Reported measurements

As (sublimation energy) by measurement -> cohesive energy 3 eV per atom
VN0.4 (hexagonal, atomization enthalpy at 298 K, 298 K) by measurement -> cohesive energy 6.2 eV per atom
CuI by measurement -> cohesive energy 2.7 eV per atom
Ti (from enthalpy values) by measurement -> cohesive energy 4.9 eV per atom
SnBr4 by measurement -> cohesive energy 2.3 eV per atom
Pb (heat of atomization) by measurement -> cohesive energy 2 eV per atom
Cl (solid, heat of atomization of the solid at its melting point) by measurement -> cohesive energy 1.4 eV per atom
Sr (Fm-3m, fcc) by measurement -> cohesive energy 1.7 eV per atom
Hg (solid, heat of sublimation to atoms) by measurement -> cohesive energy 0.65 eV per atom
Cu (Fm-3m, fcc) by measurement -> cohesive energy 3.5 eV per atom
TiN (cubic, atomization energy from thermochemical data at 298 K, 298 K) by measurement -> cohesive energy 6.6 eV per atom
Th by measurement -> cohesive energy 6.2 eV per atom
La (0 K) by measurement -> cohesive energy 4.5 eV per atom
Al (fcc) by measurement -> cohesive energy 3.4 eV per atom
Eu (Im-3m, bcc) by measurement -> cohesive energy 1.9 eV per atom
K (Im-3m, bcc) by measurement -> cohesive energy 1 eV per atom
NaCl (Fm-3m, rock-salt) by measurement -> cohesive energy 3.2 eV per atom
TiO2 by measurement -> cohesive energy 6.5 eV per atom
InF3 by measurement -> cohesive energy 4.3 eV per atom
LiBr by measurement -> cohesive energy 3.2 eV per atom
Cr7C3 (trigonal, atomization energy from thermochemical data at 298 K, 298 K) by measurement -> cohesive energy 5.3 eV per atom
Ar (solid, approximate value) by measurement -> cohesive energy 0.08 eV per atom
Rb (0 K) by measurement -> cohesive energy 0.89 eV per atom
Pt (corrected to 0 K, 0 K) by measurement -> cohesive energy 5.8 eV per atom
GaP (F-43m, sphalerite, atomization enthalpy at 298 K, 298 K) by measurement -> cohesive energy 3.7 eV per atom
O (solid, heat of atomization of the solid at its melting point) by measurement -> cohesive energy 2.6 eV per atom
Si (Fd-3m, diamond, energy of sublimation) by measurement -> cohesive energy 4.9 eV per atom
MnO (Fm-3m, rock-salt) by measurement -> cohesive energy 4.8 eV per atom
NaF (Fm-3m, NaCl structure) by measurement -> cohesive energy 3.9 eV per atom
CoI2 by measurement -> cohesive energy 2.5 eV per atom
BP (F-43m, zincblende) by measurement -> cohesive energy 5.2 eV per atom
Sn (white tin, heat of sublimation) by measurement -> cohesive energy 3.1 eV per atom